## Ag (from measurements near half the Debye temperature)
Experimental results
Debye temperature: 220 K

## InSb (F-43m, zincblende, calorimetric, 100 K)
Experimental results
Debye temperature: 235 K

## MgB2 (from fields 0-9 T, calorimetric)
Experimental results
Debye temperature: 1050 K

## PbTe
Experimental results
Debye temperature: 128 K